| formula | refractive index, lab-measured |
|---|---|
| Al2O3 (R-3c, at 546.1 nm, α (sapphire)) | 1.7707 |
| K6Gd4(SO4)9(H2O)8 (C2/c, at 488 nm, monoclinic, least principal value, 298 K) | 1.553 |
| KNd(SO4)2(H2O) (P21/c, at 591 nm, least principal value, 298 K) | 1.554 |
| Mg7(SiO4)3F2 (at 589 nm, humite, middle principal value) | 1.606 |
| Li2SO4(H2O) (at 404.7 nm, greatest principal value, 298 K) | 1.498 |
| Sb2S3 (amorphous, at 800 nm) | 2.943 |
| BiNi2OH(AsO4)2(H2O) (at 589 nm, least principal value) | 1.92 |
| HIO3 (α, greatest principal value) | 1.95 |
| Gd3Sc2Ga3O12 (Ia-3d, at 1060 nm, garnet) | 1.94 |
| NaCl (halite) | 1.5 |
| MgAl2O4 (Fd-3m, spinel, flux-grown blue gem, cobalt-coloured with higher iron content) | 1.717 |
| NaAlSiO4 (at 589 nm, nephelite) | 1.537 |